The band gap is 0 eV for NbReSi and 2.56 eV for Ce6Si4S17.